Values from experiment

composition, source, density [g/cm³]
NaI (Tl-doped), measured, 3.667
Li2SO4 (298 K), measured, 2.22
Os (298 K), measured, 22.4
"Ca2B6O11(H2O)5 (P21/c, colemanite, 293 K)", measured, 2.423